Values from experiment

Measurements on SiO2 (amorphous, fibre) yield a linear thermal expansion coefficient of 0.55 10⁻⁶/K. By experiment, one obtains for Cr (bcc) a linear thermal expansion coefficient of 6 10⁻⁶/K. Measurements on C (Fd-3m, film, diamond, CVD diamond, 1000 K) yield a linear thermal expansion coefficient of 4.4 10⁻⁶/K. By experiment, one obtains for Al2TiO5 (ceramic, 293 to 1273 K) a linear thermal expansion coefficient of 1.5 10⁻⁶/K. By experiment, one obtains for Au (typical value, moderate temperatures) a linear thermal expansion coefficient of 14 10⁻⁶/K. By experiment, one obtains for Dy (averaged over directions, 500 K) a linear thermal expansion coefficient of 10.5 10⁻⁶/K. Measurements on Y0.1Sr0.9V0.9Al0.1O3 (oxygen-nonstoichiometric (3-delta), in 10% H2-N2, 300 to 1223 K) yield a linear thermal expansion coefficient of 15.1 10⁻⁶/K. Measurements on Ta yield a linear thermal expansion coefficient of 6.46 10⁻⁶/K. Measurements on Ti (α cph) yield a linear thermal expansion coefficient of 9 10⁻⁶/K. Measurements on Cs2CuCl2Br2 (powder, along a, 275 K) yield a linear thermal expansion coefficient of 10.5 10⁻⁶/K. Measurements on UGaNi (P-62m, Fe2P type, high-temperature linear region, along a) yield a linear thermal expansion coefficient of 14.4 10⁻⁶/K. By experiment, one obtains for H2O (ice, 173 K) a linear thermal expansion coefficient of 30.9 10⁻⁶/K. Measurements on ZrO2 (monoclinic, 99.7% purity, along a, 293 to 1073 K) yield a linear thermal expansion coefficient of 8.5 10⁻⁶/K. By experiment, one obtains for Ta2AlC a linear thermal expansion coefficient of 7.2 10⁻⁶/K. Measurements on Cu6Sn5 (298 K) yield a linear thermal expansion coefficient of 16.3 10⁻⁶/K. By experiment, one obtains for Al2O3 (1073 K) a linear thermal expansion coefficient of 8.97 10⁻⁶/K. Measurements on Zr (P63/mmc, α, in the basal plane) yield a linear thermal expansion coefficient of 5.7 10⁻⁶/K. By experiment, one obtains for Sb (R-3m, A7, in the basal plane) a linear thermal expansion coefficient of 8.4 10⁻⁶/K. By experiment, one obtains for ZrSiO4 (zircon) a linear thermal expansion coefficient of 4.1 10⁻⁶/K. By experiment, one obtains for SiO2 (amorphous, 300 K) a linear thermal expansion coefficient of 0.5 10⁻⁶/K. Measurements on CdS (hexagonal, along c, 323 to 773 K) yield a linear thermal expansion coefficient of 3.6 10⁻⁶/K. By experiment, one obtains for Os (along c, 323 K) a linear thermal expansion coefficient of 5.8 10⁻⁶/K. Measurements on ThO2 (1200 K) yield a linear thermal expansion coefficient of 11 10⁻⁶/K. Measurements on MnCo2O4 (spinel, listed for 800 °C) yield a linear thermal expansion coefficient of 9.7 10⁻⁶/K.